Experimental results

[lab-measured] CsCl (286 K): elastic constant C12 = 8.9 GPa
[lab-measured] TeO2 (P41212, paratellurite): elastic constant C12 = 52 GPa
[lab-measured] ZnSe (12 K): elastic constant C12 = 53 GPa
[lab-measured] KCl (extrapolated to 0 K, 0 K): elastic constant C12 = 5.4 GPa
[lab-measured] Ta (300 K): elastic constant C12 = 161 GPa
[lab-measured] RbCl (Fm-3m, NaCl structure, adiabatic, 298 K): elastic constant C12 = 6.2 GPa
[lab-measured] CoSi2 (film, 660 A film on Si(100), fitted to surface acoustic wave dispersion, 298 K): elastic constant C12 = 138 GPa
[lab-measured] Al (Fm-3m, fcc, 900 K): elastic constant C12 = 54 GPa